formula	Debye temperature (measured) [K]
TiSi2 (from fit to resistivity curve, along [010], resistivity)	520
CdO	450
CaF2 (Debye fit near T = 0.3 theta, calorimetric)	470
Zn (Debye curve fitted where Cm = half of 3R, calorimetric)	234
Rh0.9Ru0.1 (from 1.4 to 4.2 K data, calorimetric)	429.8
Au (high-T fit to heat capacity near half the Debye temperature, calorimetric)	180
KBr (limit T to 0 K, calorimetric, 0 K)	174
Eu0.1Co4Sb12 (filled skutterudite, nominal filling, 7.9% void occupancy found, diffraction)	266
KMnF3 (Pm-3m, perovskite, from Hill average velocities, elastic, 298 K)	408.7
Cu (Fm-3m, fcc, diffraction)	314
Co (fitted to heat capacity near half the Dulong-Petit value, calorimetric)	385
Ge (from low-temperature T^3 slope, calorimetric)	361
Ti2AlN (211 MAX phase, elastic)	740
Si (low-temperature value)	645
Ba (mostly from very low temperature heat capacity, calorimetric)	110
Cu (from heat capacity near T = half theta, calorimetric)	310